formula	stacking-fault energy (lab-measured) [J/m²]
Cu0.95Zn0.05	0.05
Ag (intrinsic fault)	0.021
Ag0.98Zn0.02 (intrinsic fault, 298 K)	0.019
Cu3Au (disordered, disordered phase)	0.025
Au (fcc)	0.032
Ag0.98In0.02 (intrinsic fault, 298 K)	0.022
Zn (intrinsic)	0.14
Co (P63/mmc, hcp (ε), 293 K)	0.031
Cu (intrinsic fault)	0.04
Cd (intrinsic fault, 298 K)	0.175
Ni (intrinsic)	0.125
Cu0.9726Sn0.0274 (α)	0.04
Zn (intrinsic fault, 298 K)	0.14
Ag (fcc, intrinsic fault)	0.016
Fe0.856Ni0.144 (Fm-3m, fcc (austenite))	0.057
Au (Fm-3m, fcc, 300 K)	0.04
Al (intrinsic fault, 298 K)	0.166
Cu0.729Al0.043Zn0.228	0.01
NiCoCrFe (Fm-3m, powder, fcc)	0.0253
Ag0.91Zn0.09 (intrinsic fault, 298 K)	0.016
Ag0.96Al0.04 (intrinsic fault, 298 K)	0.016
TiAl (P4/mmm, L1_0, superlattice intrinsic stacking fault (SISF) on {111}, 873 K)	0.06
Al	0.135
(Cu0.895Al0.105)0.9Mn0.1 (intrinsic fault, 298 K)	0.018